Task: give the experimental result for SiO2 (quartz, X cut, length along Y, length longitudinal).
Answer: piezoelectric coefficient d12 2.2 pC/N